Experimental results

| formula | magnetic order, experimental |
|---|---|
| TbB4 (P4/mbm, UB4 type) | antiferromagnetic |